Laboratory data

| composition | superconducting temperature [K], experimental |
|---|---|
| NbC0.828 (cubic) | 2.4 |
| Y0.2Ho0.2Er0.2Tm0.2Yb0.2Ba2Cu3O7 (polycrystal, approximate; oxygen content 7-delta) | 92 |
| TaC (approximate value) | 10 |
| La1.8Sr0.2CuO4 | 35 |
| Tl1.74Ba1.90La0.10CuO5.50 (polycrystal, as quenched) | 54 |
| K2RbC60 | 21.5 |
| Tl2Ba2CuO6 (polycrystal, 2201, excess oxygen, strongly affects value) | 49 |
| Zn (EPT-76 assigned reference temperature) | 0.851 |